| formula | elastic constant C44 [GPa], lab-measured |
|---|---|
| U (orthorhombic, 298 K) | 124 |
| Y | 24.31 |
| SiO2 (quartz, average of three determinations, natural quartz, constant field, IRE 1945 axes) | 58.29 |
| Be (hexagonal, adiabatic, 298 K) | 163 |